By experiment, one obtains for MnAl2O4 (Fd-3m, galaxite, natural mineral) a density of 4 g/cm³.
By experiment, one obtains for Cu(UO2)2(PO4)2(H2O)12 (I4/mmm, torbernite, calculated from cell for 12 H2O) a density of 3.3 g/cm³.
Measurements on PdBe12 yield a density of 3.2 g/cm³.
Measurements on Pd (Fm-3m) yield a density of 12 g/cm³.
By experiment, one obtains for Sn (Fd-3m, α, diamond, low-temperature phase, actual measurement temperature unclear) a density of 5.8 g/cm³.
Measurements on RbO2 (tetragonal, 298 K) yield a density of 3 g/cm³.
Measurements on ThS (cubic, theoretical density) yield a density of 9.6 g/cm³.
Measurements on Ca (298 K) yield a density of 1.5 g/cm³.
By experiment, one obtains for ErFeO3 (Pnma, X-ray density) a density of 8.1 g/cm³.
Measurements on Na2CaMg(PO4)2 (P21/c, brianite, calculated from X-ray cell) yield a density of 3.1 g/cm³.
Measurements on AlN (ceramic, sintered substrate) yield a density of 3.2 g/cm³.
By experiment, one obtains for As (R-3m, specific gravity of mineral) a density of 5.7 g/cm³.
Measurements on Ti0.9V0.1C0.5H0.67 (fcc) yield a density of 4.6 g/cm³.
Measurements on CsI (cubic, Tl-doped) yield a density of 4.5 g/cm³.
Measurements on Mn3Al2Si3O12 (spessartite garnet, mineral, specific gravity) yield a density of 4.2 g/cm³.
Measurements on Zr0.8318Yb0.1682O1.9159 (Fm-3m, fluorite) yield a density of 6.7 g/cm³.
By experiment, one obtains for PbFe12O19 (M-type hexagonal ferrite) a density of 5.7 g/cm³.
By experiment, one obtains for Ca(UO2)3(CO3)(OH)6(H2O)3 (urancalcarite) a density of 4 g/cm³.
Measurements on Ta2O5 (film, anodically formed oxide, 300 K) yield a density of 8 g/cm³.
By experiment, one obtains for Ge0.5Na0.5Sb0.5Te1.5 (cubic, X-ray density, metastable, quenched) a density of 5.6 g/cm³.
By experiment, one obtains for PbB2O4 (293 K) a density of 5.6 g/cm³.
Measurements on MnBePO4(OH) (vayrynenite) yield a density of 3.2 g/cm³.
By experiment, one obtains for KCl (printed as relative density) a density of 2 g/cm³.
Measurements on YCo6Ge6 (P6/mmm) yield a density of 8.2 g/cm³.